Reported measurements

Measurements on In (tI2, 298 K) yield a unit cell of a = 4.599 Å, c = 4.947 Å.

By experiment, one obtains for (Zr0.46Gd0.23Ce0.17Ti0.08U0.04La0.02)O1.88 (Fm-3m, ceramic, fluorite, phase in multiphase ceramic, average EDS composition, 298 K) a unit cell of a = 5.2 Å.